Experimental results

- Al5Nb44Ti15V5Zr31 (Im-3m, bcc): superconducting temperature (experimental) 6.98 K
- NbN (Fm-3m, film, NaCl type, sputtered): superconducting temperature (experimental) 17 K